Values from experiment

Cs2CrO4 (298.15 K) was studied experimentally, and its formation enthalpy equals -341.45 kcal/mol.